Laboratory data

formula	unit cell (experimental)
Zr0.02Ce0.98O2 (cubic, hydrothermally treated at 1000 C)	a = 5.405 Å
Ag3TlF6 (cryolite type)	a = 5.955 Å, b = 6.147 Å, c = 8.549 Å